Laboratory data

composition, source, heat capacity [J/(mol K)]
"CdO (Fm-3m, rock-salt)", lab-measured, 43.4
GaSe (298.15 K), lab-measured, 48.6
CaO (298 K), lab-measured, 43.2
"Na0.99Ca0.01Al1.01Si2.99O8 (albite, 273 K)", lab-measured, 186